Values from experiment

[experimental] U (orthorhombic, 298 K): unit cell = a = 2.85 Å, b = 5.87 Å, c = 4.96 Å
[experimental] ZnSiF6(H2O)6 (R-3, trigonal, I6_1 type): unit cell = a = 9.36 Å, c = 9.7 Å
[experimental] EuS (Fm-3m, NaCl type (B1)): unit cell = a = 5.96 Å
[experimental] LaNi9Mg2 (R-3m, PuNi3 type): unit cell = a = 4.92 Å
[experimental] Pt (Fm-3m, fcc): unit cell = a = 3.92 Å
[experimental] Pd3Pb2Se2 (hexagonal axes): unit cell = a = 5.89 Å
[experimental] BaCu2P4: unit cell = b = 18.97 Å, c = 10.24 Å
[experimental] TiC0.61H0.33 (fcc): unit cell = a = 4.32 Å
[experimental] ErCo4B (P6/mmm, CeCo4B type, 298 K): unit cell = a = 4.98 Å
[experimental] Na2FeMgAl(PO4)3 (qingheiite-(Fe2+), monoclinic, natural mineral, ideal formula): unit cell = a = 11.91 Å, b = 12.38 Å, c = 6.37 Å
[experimental] C60 (ccp): unit cell = a = 14.2 Å
[experimental] Ni(ClO4)2(H2O)6 (hexagonal indexing, true cell possibly orthorhombic by twinning): unit cell = a = 15.49 Å, c = 5.18 Å
[experimental] Mg2Al4O6SiO4 (sapphirine, monoclinic): unit cell = a = 9.96 Å, c = 9.85 Å
[experimental] La0.8Sr0.2Ga0.8Mg0.1Fe0.1O3 (Pm-3m, powder, cubic perovskite, oxygen-deficient (O3-delta), nominal composition, sintered at 1450 C, impurity phases present): unit cell = a = 3.91 Å
[experimental] PuCo2 (Fd-3m, Cu2Mg type, Pu-rich limit): unit cell = a = 7.08 Å
[experimental] Hg2Mg2F6S (Fd-3m, pyrochlore): unit cell = a = 10.7 Å